Experiments find that K2SO4 (powder) has a melting point of 1069.2 °C.
Experiment gives Cr2N a melting point of 1650 °C.
Experiment gives Se (hexagonal-rhombohedral) a melting point of 217 °C.
Experiments find that P4S3 has a melting point of 168 °C.
Experiment gives InSb (cubic) a melting point of 525 °C.
Experiment gives Na2Nb8O21 (incongruent) a melting point of 1265 °C.
Experiments find that EuI2 (EuI2 type) has a melting point of 580 °C.
Experiment gives Ta a melting point of 3014 °C.